Reported measurements

Experiments find that NbBe12 (polycrystal, 300 to 589 K) has a linear thermal expansion coefficient of 12.1 10⁻⁶/K. Experiments find that BaGdCo2O6 (double perovskite, oxygen-deficient (O6-delta), wide-range average, may include chemical expansion, 353 to 1173 K) has a linear thermal expansion coefficient of 19.9 10⁻⁶/K. Experiment gives Co (P63/mmc, hcp, along c, 298 K) a linear thermal expansion coefficient of 16.1 10⁻⁶/K. Experiment gives VOBr (along c, 78 to 300 K) a linear thermal expansion coefficient of 5 10⁻⁶/K. Experiments find that CaO (298 to 673 K) has a linear thermal expansion coefficient of 12.52 10⁻⁶/K. Experiments find that Mo (fiber, 127 um diameter) has a linear thermal expansion coefficient of 4.9 10⁻⁶/K. Experiments find that Lu (along c, 293 K) has a linear thermal expansion coefficient of 20 10⁻⁶/K. Experiments find that SiO2 (quartz, in the basal plane, 298 K) has a linear thermal expansion coefficient of 14.3 10⁻⁶/K. Experiment gives LaNbO4 (C2/c, fergusonite, undoped, on cooling in moist Ar, 298 to 773 K) a linear thermal expansion coefficient of 15.3 10⁻⁶/K. Experiment gives Si (thermally oxidized Si substrate) a linear thermal expansion coefficient of 2.6 10⁻⁶/K. Experiments find that SiO2 (γ-tridymite (low-temperature, orthorhombic), 273 to 373 K) has a linear thermal expansion coefficient of 21 10⁻⁶/K. Experiments find that Cu (polycrystal, hard-drawn wire) has a linear thermal expansion coefficient of 17 10⁻⁶/K.